Reported measurements

[measured] Tm (P63/mmc, polycrystal, hcp): linear thermal expansion coefficient = 12 10⁻⁶/K
[measured] Au4V (ordered, annealed, 90 K): linear thermal expansion coefficient = 9.6 10⁻⁶/K
[measured] SiO2 (β2 tridymite, mean from room temperature, includes phase transitions, 298 to 436 K): linear thermal expansion coefficient = 32 10⁻⁶/K
[measured] Mg0.8Fe0.2SiO3 (bronzite, along a, 298 to 1273 K): linear thermal expansion coefficient = 16 10⁻⁶/K
[measured] NaCl: linear thermal expansion coefficient = 39 10⁻⁶/K
[measured] Mo5Si3 (I4/mcm, D8m, along a, 300 K): linear thermal expansion coefficient = 5.2 10⁻⁶/K
[measured] ZnSe: linear thermal expansion coefficient = 8 10⁻⁶/K
[measured] Sc (along c, 800 K): linear thermal expansion coefficient = 16 10⁻⁶/K
[measured] ZrSiO4 (zircon, along c, 298 K): linear thermal expansion coefficient = 4.2 10⁻⁶/K
[measured] SrMn0.6Nb0.4O3 (ceramic, apparent average in air, oxygen-nonstoichiometric, 800 to 1200 K): linear thermal expansion coefficient = 12 10⁻⁶/K
[measured] AlN (ceramic, commercial substrate): linear thermal expansion coefficient = 4.5 10⁻⁶/K
[measured] In (294 K): linear thermal expansion coefficient = 33 10⁻⁶/K
[measured] Ag (773 K): linear thermal expansion coefficient = 23 10⁻⁶/K
[measured] Ti (P63/mmc, hcp, 773 to 873 K): linear thermal expansion coefficient = 12 10⁻⁶/K
[measured] Cu (polycrystal, engineering copper, 293 to 573 K): linear thermal expansion coefficient = 18 10⁻⁶/K
[measured] MgO (periclase, 75 K): linear thermal expansion coefficient = 1 10⁻⁶/K